{"formula": "PbSiO3 (alamosite, 298.15 K)", "source": "experimental", "formation enthalpy [kJ/mol]": -1140}
{"formula": "CaMgSi2O6 (C2/c, diopside, 298 K)", "source": "experimental", "formation enthalpy [kJ/mol]": -3200}
{"formula": "Fe3O4 (Fd-3m, magnetite, 298.15 K)", "source": "experimental", "formation enthalpy [kJ/mol]": -1120}
{"formula": "Pb3(PO4)2 (hexagonal)", "source": "experimental", "formation enthalpy [kJ/mol]": -2660}
{"formula": "TlIO3", "source": "experimental", "formation enthalpy [kJ/mol]": -267}
{"formula": "HfC (Fm-3m, B1, 298 K)", "source": "experimental", "formation enthalpy [kJ/mol]": -230}
{"formula": "Fe5Al2Si3O10(OH)8 (daphnite (chamosite), 298 K)", "source": "experimental", "formation enthalpy [kJ/mol]": -7120}
{"formula": "CdTe (F-43m, 298.15 K)", "source": "experimental", "formation enthalpy [kJ/mol]": -102}